Task: give the experimental result for ZrC0.70 (for Zr, 2500 to 3100 K).
Answer: activation energy of diffusion 172 kcal/mol